AlP (F-43m, zincblende, conduction-band minimum at X, 298 K) | experimental | band gap 2.5 eV
PbTe (300 K) | experimental | band gap 0.3 eV
ZnO (P63mc, wurtzite, direct, optical gap, 298 K) | experimental | band gap 3.4 eV
Cs3Bi2Br9 | experimental | band gap 2.5 eV
GaN (approximate value) | experimental | band gap 3.5 eV
Na2Ga2SnSSe5 (orthorhombic) | experimental | band gap 1.6 eV
NaBr (approximate, exciton absorption not clearly separated, optical absorption) | experimental | band gap 7.5 eV
CsI (film, absorption shoulder assigned to onset of band-to-band transitions, optical absorption) | experimental | band gap 6.3 eV
ZnTe (cubic, 300 K) | experimental | band gap 2.2 eV
BaNbO(IO3)5 | experimental | band gap 3.6 eV
PbS (galena, direct, 4 K) | experimental | band gap 0.3 eV
SiC (P63mc, 6H, indirect, exciton energy gap, optical absorption, 300 K) | experimental | band gap 3.0 eV